| composition | unit cell, lab-measured |
|---|---|
| Li3Tl (Fm-3m, Fe3Al type (D0_3)) | a = 6.671 Å |
| Na2NiFeF7 (orthorhombic weberite type, 298 K) | a = 7.234 Å, b = 10.305 Å, c = 7.453 Å |
| Cu2Sn3S7 (monoclinic) | b = 7.351 Å |
| Li2CsC60 (fcc) | a = 14.12 Å |
| Pr2Fe23B3 (I-43d, 298 K) | a = 14.18 Å |
| Cr7C3 (P63mc, hexagonal) | a = 14.01 Å, c = 4.532 Å |
| Tl0.5NbSe2 (powder, possible hexagonal cell) | a = 3.47 Å, c = 8.34 Å |
| Al2Al2.33(Si3AlO10)(OH)8 (donbassite, Ia polytype) | a = 5.16 Å, b = 8.94 Å, c = 14.15 Å |
| KNO3 (II, 373 K) | a = 5.428 Å, b = 9.185 Å, c = 6.503 Å |
| GaN (P63mc, wurtzite) | a = 3.19 Å, c = 5.18 Å |
| Pb0.596Ba0.404Nb2.037O6 (tetragonal tungsten bronze, unannealed) | a = 12.497 Å, c = 3.96 Å |
| NdNi2B2C (I4/mmm, 298 K) | a = 3.686 Å |